K (residual resistivity subtracted, 80 K) by measurement -> resistivity 1.4 μΩ cm
Cs (bcc, 293 K) by measurement -> resistivity 20 μΩ cm